## Th3.6Pu0.4(PO4)4P2O7 (powder)
Lab-measured results
unit cell: a = 12.829 Å, b = 10.41 Å, c = 7.049 Å

## LaOs4As12 (Im-3, filled skutterudite)
Lab-measured results
unit cell: a = 8.544 Å

## Al4(SO4)(OH)10(H2O)4 (basaluminite)
Lab-measured results
unit cell: a = 14.857 Å, b = 10.011 Å, c = 11.086 Å

## Al13Co4 (monoclinic tau^4-Al13Co4)
Lab-measured results
unit cell: a = 104 Å, b = 8.1 Å, c = 84 Å

## Ti0.7V0.3C0.4 (fcc)
Lab-measured results
unit cell: a = 4.278 Å

## TaNb2HfZrTi (Im-3m, polycrystal, bcc, arc-melted)
Lab-measured results
unit cell: a = 3.38 Å

## InN (P63mc, polycrystal, wurtzite, c-axis oriented)
Lab-measured results
unit cell: a = 3.545 Å, c = 5.703 Å

## Cl (I2 type, solid below -100.97 C)
Lab-measured results
unit cell: a = 6.24 Å, b = 4.48 Å, c = 8.26 Å

## FeOOH (goethite (α))
Lab-measured results
unit cell: a = 4.6 Å, b = 9.95 Å, c = 3.02 Å

## RuSbS (arsenopyrite type, 298 K)
Lab-measured results
unit cell: b = 6.14 Å

## FeS (P-62c, room-temperature form)
Lab-measured results
unit cell: a = 5.968 Å, c = 11.74 Å

## AgPb46As26Sb23S120 (polloneite, monoclinic)
Lab-measured results
unit cell: a = 8.413 Å, b = 25.901 Å, c = 23.817 Å

## Ni10P3Sn (as-cast multiphase sample)
Lab-measured results
unit cell: a = 7.672 Å

## NiSe (P63/mmc, NiAs type)
Lab-measured results
unit cell: a = 3.667 Å, c = 5.341 Å

## Na2Te (Fm-3m, C1)
Lab-measured results
unit cell: a = 7.294 Å

## RbI3 (orthorhombic)
Lab-measured results
unit cell: a = 10.884 Å, b = 6.639 Å, c = 9.687 Å

## Hg2SnSe4 (I-4, thiogallate (defect chalcopyrite))
Lab-measured results
unit cell: a = 5.78 Å

## Ca2Al(PO4)2OH (bearthite, monoclinic)
Lab-measured results
unit cell: c = 8.263 Å

## YMnB4 (298 K)
Lab-measured results
unit cell: a = 5.913 Å, b = 11.42 Å, c = 3.439 Å

## CoSb3 (skutterudite, 298 K)
Lab-measured results
unit cell: a = 9.034 Å

## Al65Cu20Fe10Mn5 (one-dimensional quasicrystal, third of three variants)
Lab-measured results
unit cell: a = 29.9 Å, c = 12 Å

## Sc2Gd3S7 (Y5S7 type)
Lab-measured results
unit cell: a = 12.29 Å, b = 3.741 Å, c = 11.26 Å

## Li2CdSnS4 (orthorhombic, alternative axis setting, b and c interchanged)
Lab-measured results
unit cell: a = 7.965 Å, b = 6.492 Å, c = 6.968 Å

## TiSe (P63/mmc, B8_1)
Lab-measured results
unit cell: a = 3.571 Å, c = 6.301 Å